Reported measurements

Researchers measured InSb (298 K) and found that its hole mobility is 0.07 m²/(V s).

When Ge (pure, 300 K) is measured, the hole mobility is 0.19 m²/(V s).